MgO (total surface energy (enthalpy), 298 K) | experimental | mean surface energy 1.09 J/m²
KCl (at the melting point) | experimental | mean surface energy 0.127 J/m²
Ag (at melting point) | experimental | mean surface energy 1.12 J/m²
Fe (bcc, value for 0 K, 0 K) | experimental | mean surface energy 2.37 J/m²
UO2 | experimental | mean surface energy 0.85 J/m²
Sn (high temperature, near melting point) | experimental | mean surface energy 0.685 J/m²
In (385 to 416 K) | experimental | mean surface energy 0.633 J/m²
Al2O3 (α (corundum)) | experimental | mean surface energy 2.64 J/m²
MgO (powder, surface free energy, from heat of solution and heat capacities, 298 K) | experimental | mean surface energy 1 J/m²
Cu (derived from grain boundary energy of lead-saturated copper) | experimental | mean surface energy 1.8 J/m²
Cu (polycrystal, solid-vapor, average over orientations, 1273 K) | experimental | mean surface energy 1.65 J/m²
Fe2O3 | experimental | mean surface energy 1.357 J/m²
Mo | experimental | mean surface energy 2.6 J/m²
Au (approximate value, average over orientations) | experimental | mean surface energy 1.5 J/m²
SiO2 (amorphous, surface in air, 296 K) | experimental | mean surface energy 0.259 J/m²
Al (near the melting point) | experimental | mean surface energy 1.08 J/m²